{"formula": "Al2Y3 (P42/mnm)", "source": "measured", "unit cell": "a = 8.24 Å, c = 7.65 Å"}
{"formula": "Fe2Si2O6 (orthoferrosilite)", "source": "measured", "unit cell": "a = 18.43 Å, b = 9.06 Å, c = 5.26 Å"}
{"formula": "SmMo6Se8 (R-3, rhombohedral, hexagonal axes)", "source": "measured", "unit cell": "a = 9.43 Å, c = 11.87 Å"}
{"formula": "Na2MgFeF7 (orthorhombic weberite)", "source": "measured", "unit cell": "a = 7.25 Å, b = 10.26 Å, c = 7.49 Å"}
{"formula": "(CaSO4)2(H2O) (bassanite)", "source": "measured", "unit cell": "a = 12.03 Å, b = 12.7 Å, c = 6.93 Å"}
{"formula": "MnV2O4 (Fd-3m, spinel)", "source": "measured", "unit cell": "a = 8.51 Å"}
{"formula": "Os2Si3 (orthorhombic, Ru2Si3 type)", "source": "measured", "unit cell": "a = 11.12 Å, b = 8.93 Å, c = 5.57 Å"}
{"formula": "P4S7 (α)", "source": "measured", "unit cell": "a = 8.89 Å, b = 17.44 Å, c = 6.78 Å"}